Values from experiment

Bi0.1Ca0.9MnO3 | measured | Néel temperature 114 K
Nd0.9Y0.1MnO3 (polycrystal) | measured | Néel temperature 83 K
Nd0.6Y0.4MnO3 (Pnma, orthorhombic perovskite) | measured | Néel temperature 54 K
Mn1.8Fe0.2O3 | measured | Néel temperature 28 K
UBi (approximate) | measured | Néel temperature 285 K
USb | measured | Néel temperature 217 K
Tb0.7Y0.3 | measured | Néel temperature 183 K
Y2Ru2O7 (Fd-3m, pyrochlore) | measured | Néel temperature 77 K
UCu2Ge2 (I4/mmm, ThCr2Si2 type, transition from ferromagnetic to antiferromagnetic) | measured | Néel temperature 43 K
Mn3Rh | measured | Néel temperature 855 K
La2CuO4 (orthorhombic, approximate, maximum value for undoped compound) | measured | Néel temperature 300 K
CrTe0.1Sb0.9 | measured | Néel temperature 700 K
Gd2Zn17 | measured | Néel temperature 10 K
Ru2MnSb | measured | Néel temperature 195 K
NdFeO3 (perovskite) | measured | Néel temperature 693 K
Mn0.95Fe0.05TiNdO5 (Pbam) | measured | Néel temperature 16.2 K